For nickel fluoride (NiF2), Eg = 9.0 eV. The conduction band of nickel aluminate lies about 3.34 eV above its valence band.